Laboratory data

compound	saturation magnetisation (measured) [T]
Ni50Fe50	1.5
Mg0.95Mn0.19Ni0.4Ti0.4Fe1.06O4 (ceramic, 298 K)	0.089
EuO (0 K)	2.425
Fe78Si10B12 (amorphous)	1.56